Measured properties

composition, source, density [g/cm³]
"SiC (beta, 293 K)", experimental, 3.2
"MgO (ceramic, semi-sintered, 3-7% porosity listed)", experimental, 3.6
"ZrSiO4 (zircon, high (crystalline) type, from specific gravity)", experimental, 4.7
Ag2F (298 K), experimental, 8.6
"P (black, orthorhombic)", experimental, 2.7
MgTe, experimental, 3.9
"Fe3O4 (magnetite, cubic)", experimental, 5.2
"Fe (ingot iron, typical value, 298 K)", experimental, 7.9